Laboratory data

formula, source, density [g/cm³]
GaLaTe3 (hexagonal), measured, 6.4